Measured properties

[measured] (NH4)2CrO4 (for Cr-O): bond length = 1.658 Å
[measured] AlN (P63mc, wurtzite, for Al-N, along c): bond length = 1.917 Å
[measured] BaHCr2PO10(H2O) (Cr(1), non-bridging O, for Cr-O): bond length = 1.6 Å
[measured] Ag (Fm-3m, fcc, for Ag-Ag, 298 K): bond length = 2.889 Å
[measured] CeB6 (Pm-3m, CaB6 type, interoctahedral, for B-B): bond length = 1.642 Å
[measured] KSCN (within linear SCN- ion, for S-C): bond length = 1.69 Å
[measured] SbI3 (intramolecular bond in molecular crystal, for Sb-I): bond length = 2.87 Å
[measured] NiTe2 (P-3m1, CdI2 type, for Ni-Te): bond length = 2.6 Å
[measured] DyAlSi (I41/amd, powder, α-ThSi2 type, Al and Si randomly share one site, for Al-Si): bond length = 2.376 Å
[measured] CaBePO4F (herderite, shortest of six, for Ca-O): bond length = 2.4 Å
[measured] SiC (β, for Si-C): bond length = 1.887 Å
[measured] Li4GeO4 (mean distance, for Ge-O): bond length = 1.75 Å